Reported measurements

As measured, S (rhombic) is found to have a heat capacity of 22 J/(mol K).
TiO2 (298 K) was studied experimentally, and its heat capacity equals 55 J/(mol K).
NiSO4(H2O)6 (α, green, tetragonal, 298 K) was studied experimentally, and its heat capacity equals 328 J/(mol K).
CuSO4 (α, 298 K) was studied experimentally, and its heat capacity equals 99 J/(mol K).
BN (hexagonal) was studied experimentally, and its heat capacity equals 20 J/(mol K).
As measured, Rb (298 K) is found to have a heat capacity of 31 J/(mol K).
C (graphite, 298 K) was studied experimentally, and its heat capacity equals 8.7 J/(mol K).
As measured, TaBe12 (303.15 K) is found to have a heat capacity of 224 J/(mol K).
As measured, Cu0.7Zn0.3 (70/30 brass) is found to have a heat capacity of 24 J/(mol K).
S (mean over 0 to 100 C, 273 to 373 K) was studied experimentally, and its heat capacity equals 24 J/(mol K).
Sn (rolled, mean 0-100 C, 273 to 373 K) was studied experimentally, and its heat capacity equals 28 J/(mol K).
Co3O4 (298 K) was studied experimentally, and its heat capacity equals 123 J/(mol K).
As measured, V (298 K) is found to have a heat capacity of 25 J/(mol K).
W (298 K) was studied experimentally, and its heat capacity equals 24 J/(mol K).
As measured, Ni (mean over the temperature range, 273 to 378 K) is found to have a heat capacity of 26 J/(mol K).
Ni (mean over 0 to 100 C, 273 to 373 K) was studied experimentally, and its heat capacity equals 26 J/(mol K).
As measured, Cu (oxygen-free, hardened) is found to have a heat capacity of 24 J/(mol K).
Gd3Ga5O12 (Ia-3d, garnet, undoped, approximate) was studied experimentally, and its heat capacity equals 374 J/(mol K).
Mn3C (298 K) was studied experimentally, and its heat capacity equals 94 J/(mol K).
As measured, Zn (historical 1819 measurement) is found to have a heat capacity of 25 J/(mol K).
LiCl was studied experimentally, and its heat capacity equals 50 J/(mol K).
Cu (Fm-3m, fcc) was studied experimentally, and its heat capacity equals 24 J/(mol K).
As measured, CdI2 (298.65 K) is found to have a heat capacity of 80 J/(mol K).
B10H14 (298 K) was studied experimentally, and its heat capacity equals 218 J/(mol K).
P4 (white, 298 K) was studied experimentally, and its heat capacity equals 94 J/(mol K).
As measured, MgCO3 is found to have a heat capacity of 76 J/(mol K).
Ag (approximate value, 294 K) was studied experimentally, and its heat capacity equals 25 J/(mol K).
As measured, MnSe (α, 298.15 K) is found to have a heat capacity of 51 J/(mol K).
Cu (at 273 or 293 K) was studied experimentally, and its heat capacity equals 24 J/(mol K).
K2O2 (298 K) was studied experimentally, and its heat capacity equals 100 J/(mol K).
K2CO3 (powder, 298.15 K) was studied experimentally, and its heat capacity equals 114 J/(mol K).
ZnSe (F-43m, α, zinc blende, 298.15 K) was studied experimentally, and its heat capacity equals 48 J/(mol K).